{"formula": "TiZrHfBeCu (amorphous)", "source": "lab-measured", "shear modulus [GPa]": 36.1}
{"formula": "Ni", "source": "lab-measured", "shear modulus [GPa]": 83.36}